Q: What refractive index has been measured for KTa0.65Nb0.35O3 (at 632.8 nm, cubic)?
A: 2.266.